Some typical values of the band-gap energy are 0 eV for HgMg3, 2.81 eV for Cs2Hg3S4, 2.25 eV for Hg3S2I2 and 2.54 eV for CsHgGdSe3.